Sr3Ge2O4Se3 is a semiconductor with a bandgap of about 2.96 eV. The bandgap in Cs2ZnGe3Se8 amounts to about 2.31 eV.